- C (Fd-3m, diamond, 72.9 K): elastic constant C44 (experimental) 578.9 GPa
- ZnO (hexagonal 6 mm, 298 K): elastic constant C44 (experimental) 44 GPa
- U (orthorhombic, adiabatic, 298 K): elastic constant C44 (experimental) 124.4 GPa
- FeS2 (pyrite, 298 K): elastic constant C44 (experimental) 109.4 GPa
- W (297 K): elastic constant C44 (experimental) 160.83 GPa
- Au (cubic, adiabatic, 298 K): elastic constant C44 (experimental) 42.4 GPa
- Ba3B6O12 (β, 298 K): elastic constant C44 (experimental) 7.8 GPa
- Fe (Im-3m, bcc, 873 K): elastic constant C44 (experimental) 105.3 GPa
- ZnS (cubic): elastic constant C44 (experimental) 44.8 GPa
- LaF3 (298 K): elastic constant C44 (experimental) 34 GPa
- SiO2 (coesite, 298 K): elastic constant C44 (experimental) 67.8 GPa
- KCl (Fm-3m, rocksalt): elastic constant C44 (experimental) 6.25 GPa